Values from experiment

Q: What static permittivity has been measured for LiMgPO4 (ceramic, microwave frequency, tape sintered at 950 C)?
A: 6.4.

Task: give the experimental result for PbZr0.95Ti0.05O3 (ceramic, doped with 0.8 mol% WO3).
Answer: static permittivity 303

Q: What static permittivity has been measured for As8Se9Te3 (amorphous)?
A: 14.9.

Q: What static permittivity has been measured for BeO (ceramic, at 8.5 GHz, 811 K)?
A: 7.05.

Task: give the experimental result for CdTe (zincblende).
Answer: static permittivity 10.7

Task: give the experimental result for Ba0.65La0.35Zn0.45Nb0.55O3 (ceramic, at microwave frequency).
Answer: static permittivity 43.8

Q: What static permittivity has been measured for AlN (ceramic, at 8.5 GHz, hot-pressed, 298 K)?
A: 8.15.

Task: give the experimental result for Li2MgTiO4 (ceramic, at microwave frequency).
Answer: static permittivity 17.25